{"formula": "PdTe (NiAs type, for Pd-Te)", "source": "lab-measured", "bond length [Å]": 2.8}
{"formula": "SrCd2Ge2 (I4/mmm, ThCr2Si2 type, for Cd-Ge)", "source": "lab-measured", "bond length [Å]": 2.8}
{"formula": "FeO (for Fe-O)", "source": "lab-measured", "bond length [Å]": 2.1}
{"formula": "ThCo (Cmcm, ThCo type, for Co-Co)", "source": "lab-measured", "bond length [Å]": 2.8}